Experimental results

Q: What saturation magnetisation has been measured for Y3Fe4.97Co0.03O12 (Ia-3d, garnet, 293 K)?
A: 0.17 T.

Task: give the experimental result for Ni (99% pure, extrapolated to infinite field).
Answer: saturation magnetisation 0.61 T

Task: give the experimental result for Y3Al1.25Fe3.75O12 (garnet).
Answer: saturation magnetisation 0.02 T

Q: What saturation magnetisation has been measured for Tb (along [11-20], 0 K)?
A: 3.4 T.

Q: What saturation magnetisation has been measured for Tb3Fe5O12 (Ia-3d, garnet, 300 K)?
A: 0.019 T.

Task: give the experimental result for Eu0.69Tb0.01Y2.3Ga1.15Fe3.85O12 (film, garnet, 2.47 um thick film).
Answer: saturation magnetisation 0.018 T

Q: What saturation magnetisation has been measured for Fe (Im-3m, bcc, given as saturation flux density)?
A: 2.2 T.

Task: give the experimental result for Cu0.4Mn0.6Fe2O4 (ceramic, spinel).
Answer: saturation magnetisation 0.29 T